Measured properties

## RbBr (Fm-3m, rock-salt, for Rb-Br, 288 K)
Experimental results
bond length: 3.4 Å

## Li2Ge7O15 (Pbcn, shortest, tetrahedral Ge(4)-O(6), for Ge-O)
Experimental results
bond length: 1.7 Å

## LuC2 (I4/mmm, CaC2 type, for C-C, 297 K)
Experimental results
bond length: 1.3 Å

## MoC (Fm-3m, B1, for Mo-C)
Experimental results
bond length: 2.1 Å

## (NH4)4P4O12 (Cmce, P(2)-O(4), shared oxygen, for P-O)
Experimental results
bond length: 1.6 Å

## BN (P63/mmc, h-BN, for B-N)
Experimental results
bond length: 1.4 Å

## Ge (amorphous, film, mean bond length, for Ge-Ge)
Experimental results
bond length: 2.5 Å

## HgS (black, for Hg-S)
Experimental results
bond length: 2.5 Å

## K (bcc, for K-K)
Experimental results
bond length: 4.6 Å

## RbIO3 (three equal bonds, for I-O)
Experimental results
bond length: 1.8 Å

## Na2MoO4(H2O)2 (Pbca, for Mo-O)
Experimental results
bond length: 1.8 Å

## NaF (for Na-F)
Experimental results
bond length: 2.3 Å

## Cu3AsS4 (Pmn21, enargite, shortest of the Cu-S distances, for Cu-S)
Experimental results
bond length: 2.3 Å

## DyNi2Si2 (I4/mmm, ThCr2Si2 type, for Si-Si)
Experimental results
bond length: 2.4 Å

## TiO2 (I41/amd, anatase, apical bonds, for Ti-O)
Experimental results
bond length: 2 Å

## LiAlSiO4 (β-eucryptite, average apparent distance, for Li-O, 298 K)
Experimental results
bond length: 2 Å